Measured properties

Q: What effective paramagnetic moment has been measured for Co (β, Curie-Weiss fit 1430-1710 K, for Co)?
A: 3.15 μB.

Q: What effective paramagnetic moment has been measured for K3Fe(CN)6 (for Fe)?
A: 2.33 μB.